Measured properties

composition & method & Curie-Weiss temperature [K] \\
\hline
CeRh4Sb8Sn4 (Im-3, filled skutterudite, fitted over 100-200 K) & experiment & -11 \\
Gd2PdSi3 & experiment & 33 \\